Laboratory data

[experimental] FeSiO3 (Pbca, at 589 nm, orthopyroxene (orthorhombic), smoothed trend with composition, middle principal value): refractive index = 1.771
[experimental] P (at 589 nm, hexagonal, in the basal plane): refractive index = 2.72